formula & method & unit cell \\
\hline
Cs2OsF6 (powder, hexagonal) & experiment & a = 6.26 Å, c = 5 Å \\
CdAs2 (I4122, tetragonal) & experiment & a = 7.95 Å, c = 4.68 Å \\
O2 (α) & experiment & a = 5.403 Å, b = 3.429 Å, c = 5.086 Å \\
Rh(PO3)3 (C form) & experiment & a = 10.478 Å, b = 19.046 Å, c = 9.308 Å \\
NaSn13Pb5SbTe20 (polycrystal, cubic) & experiment & a = 6.371 Å \\
Nd2CuO4 (I4/mmm, T' (214-T'), approximate, rounded value) & experiment & a = 3.9 Å, c = 12.2 Å \\
FeGe2 (I4/mcm, CuAl2 type) & experiment & c = 4.941 Å \\
Co2As (P-62m, Fe2P type) & experiment & a = 6.066 Å, c = 3.557 Å \\
Cu1.8S (Fm-3m, cubic, anti-fluorite type, 443 K) & experiment & a = 5.56 Å \\
ScTe (P63/mmc, NiAs type) & experiment & a = 4.122 Å, c = 6.735 Å \\
KClO4 (orthorhombic) & experiment & a = 8.83 Å, b = 5.65 Å, c = 7.24 Å \\
Pb4.65Bi20.90S36 (orthorhombic) & experiment & a = 13.343 Å, b = 60.022 Å, c = 4.033 Å \\
LaIr1.4Sn4.6 (cubic, approximate composition) & experiment & a = 9.775 Å \\
ThO2 (fcc) & experiment & a = 5.595 Å \\
ThTe2O6 (cubic) & experiment & a = 21.838 Å \\
NiU3O10 (preliminary, monoclinic cell, beta about 91 deg) & experiment & a = 7.525 Å, b = 6.545 Å, c = 16.126 Å \\
K2Mn(SO4)2(H2O)4 (leonite type) & experiment & c = 9.98 Å \\
Y0.4Sm0.4Bi1.2O3 (Fm-3m, powder, fluorite, as-milled, mechanochemically synthesised) & experiment & a = 5.489 Å \\
CsXe3O3F13 (Pa-3) & experiment & a = 13.933 Å \\
CsCe(SO4)2 (triclinic) & experiment & a = 7.831 Å, b = 9.377 Å, c = 5.503 Å \\
Ti0.02Mg0.75Fe0.41Al1.85O4 (Fd-3m, spinel) & experiment & a = 8.128 Å \\
LiGaTiO4 (spinel) & experiment & a = 8.29 Å \\
Cu2ZnGeS4 (orthorhombic) & experiment & a = 7.57 Å \\
SiO2 (low tridymite (α), orthorhombic) & experiment & a = 8.73 Å, b = 5.04 Å, c = 8.28 Å \\